Laboratory data

InAs (for Au, 900 to 1200 K) | measured | diffusion prefactor D0 0.0058 cm²/s
Mo (Im-3m, bcc, for Mo) | measured | diffusion prefactor D0 0.1 cm²/s
Ge (for H, 1000 to 1200 K) | measured | diffusion prefactor D0 0.0027 cm²/s
Fe (dilute, below 1800 K, for N) | measured | diffusion prefactor D0 0.003 cm²/s
Pd (fcc, small H concentration, for H) | measured | diffusion prefactor D0 0.0029 cm²/s
Fe0.5Co0.5 (bcc, disordered, for Co, 1068 to 1218 K) | measured | diffusion prefactor D0 2 cm²/s
Zr (polycrystal, α, for Rb, 1033 to 1136 K) | measured | diffusion prefactor D0 0.0117 cm²/s
Ta (for C, 873 to 1673 K) | measured | diffusion prefactor D0 0.00278 cm²/s
Th (polycrystal, β, for Ta, 1648 to 1933 K) | measured | diffusion prefactor D0 0.57 cm²/s
Ni (dilute, for Al) | measured | diffusion prefactor D0 1.1 cm²/s
Ti (beta, for N, 1603 to 1853 K) | measured | diffusion prefactor D0 0.002 cm²/s
Y (α, hexagonal, for Y, along c, 1173 to 1573 K) | measured | diffusion prefactor D0 0.82 cm²/s
Fe0.93Si0.07 (for Si, 1403 to 1493 K) | measured | diffusion prefactor D0 0.16 cm²/s
Co0.896Fe0.104 (polycrystal, fcc, for Co, 1333 to 1583 K) | measured | diffusion prefactor D0 0.0161 cm²/s
Y (α, for Ni, 1290 to 1620 K) | measured | diffusion prefactor D0 0.058 cm²/s
Ti (polycrystal, beta, high-energy term of two-exponential fit, for Ti, 1173 to 1813 K) | measured | diffusion prefactor D0 1.09 cm²/s